Measured properties

According to lab measurements, Ga2S3 (β) has a unit cell of a = 3.68 Å, c = 6.02 Å.
According to lab measurements, InVO4 (orthorhombic) has a unit cell of a = 5.752 Å, b = 8.521 Å, c = 6.584 Å.